| compound | effective paramagnetic moment [μB], experimental |
|---|---|
| HoCo2Ge2 (I4/mmm, for Ho) | 10.38 |
| PrPdSn (Pnma, TiNiSi type, for Pr) | 3.6 |